Task: give the experimental result for AgMg (β, for Ag).
Answer: activation energy of diffusion 45.1 kcal/mol